## Co (P63/mmc, hcp, 523 K)
Lab-measured results
elastic constant C66: 64.5 GPa

## Be
Lab-measured results
elastic constant C66: 136 GPa